{"formula": "Ag (0 K)", "source": "lab-measured", "cohesive energy [kJ/mol]": 285.4}
{"formula": "S (enthalpy of atomization at 298.15 K, 298.15 K)", "source": "lab-measured", "cohesive energy [kJ/mol]": 278.8}
{"formula": "Th (enthalpy of vaporization at 25 C, 298 K)", "source": "lab-measured", "cohesive energy [kJ/mol]": 598}
{"formula": "B (enthalpy of atomization at 298.15 K, 298.15 K)", "source": "lab-measured", "cohesive energy [kJ/mol]": 562.7}
{"formula": "Zr (atomization enthalpy at 298 K, 298 K)", "source": "lab-measured", "cohesive energy [kJ/mol]": 608.8}
{"formula": "C (standard enthalpy of atomisation, 298 K)", "source": "lab-measured", "cohesive energy [kJ/mol]": 716.7}
{"formula": "B10H14 (enthalpy of atomisation at 298.15 K, 298 K)", "source": "lab-measured", "cohesive energy [kJ/mol]": 8719.3}
{"formula": "Nb (Im-3m, bcc, enthalpy of formation of monatomic gas)", "source": "lab-measured", "cohesive energy [kJ/mol]": 724}